Experimental results

## Fe80B20 (amorphous, average of distribution, metglass ribbon, for Fe, 300 K)
Experimental results
hyperfine field: 25 T

## GdBa2Cu3O7 (Gd site, saturation value at 0 K, for Gd, 0 K)
Experimental results
hyperfine field: 31.5 T

## BiFeO3 (rhombohedrally distorted perovskite, single-sextet fit, for Fe, 298 K)
Experimental results
hyperfine field: 49.3 T

## FeGe (powder, hexagonal, for Fe, 390 K)
Experimental results
hyperfine field: 5.2 T

## Fe7(Se0.85Te0.15)8 (B site, for Fe, 298 K)
Experimental results
hyperfine field: 17.4 T

## K2FeO4 (for Fe, 0.15 K)
Experimental results
hyperfine field: 14.7 T

## Fe0.9Cu0.1 (bcc, average over distribution, nanocrystalline metastable alloy, for Fe, 78 K)
Experimental results
hyperfine field: 33.63 T

## Fe (dilute Po impurity implanted in iron, for Po)
Experimental results
hyperfine field: 238 T

## Fe0.88N0.12 (α' martensite, site I' (second Fe neighbour of N), virgin martensite, for Fe)
Experimental results
hyperfine field: 34.6 T

## Fe (film, first atomic layer at W(110) interface, 21-layer film, prepared at 90 K, for Fe)
Experimental results
hyperfine field: 20.4 T

## GdMnSi (P4/nmm, PbFCl type, dilute 119Sn impurity atoms in the host, field sign negative, for Sn, 5 K)
Experimental results
hyperfine field: 27.6 T

## YFe0.25Cr0.75O3 (powder, orthorhombic perovskite, octahedral site, sextet with 74% area, for Fe, 77 K)
Experimental results
hyperfine field: 47.9 T